composition	size of the valence band offset (measured) [meV]
In0.53Ga0.47As (lattice matched, InP grown on InGaAs, with InP, In0.53Ga0.47As's edge is higher)	260
Zn0.86Cd0.14Se (with ZnSe)	32
Al0.15In0.85P (film, light hole, staggered type II, strained superlattice, with InP, Al0.15In0.85P's edge is higher)	35
In0.53Ga0.47As (lattice matched, InGaAs grown on InP, with InP, In0.53Ga0.47As's edge is higher)	440
In0.53Ga0.47As (type II quantum wells, approximate, with AlAs0.56Sb0.44, AlAs0.56Sb0.44's edge is higher)	70
GaAs (film, lattice-matched, from band gap difference of 483 meV minus measured conduction band offset, with Ga0.5In0.5P, GaAs's edge is higher)	262
In0.53Ga0.47As (lattice matched, superlattice of heterojunctions, with InP, In0.53Ga0.47As's edge is higher)	346
InP (lattice-matched superlattice, with Ga0.47In0.53As, Ga0.47In0.53As's edge is higher)	346
In0.52Al0.48As (lattice-matched, with InP, In0.52Al0.48As's edge is higher)	324
ZnSe (with CdSe)	230
In0.15Ga0.85As (light-hole edge, strained superlattice on GaAs, with GaAs, GaAs's edge is higher)	18
In0.05Ga0.95As (heavy-hole band offset, InGaAs strained to GaAs, with GaAs)	36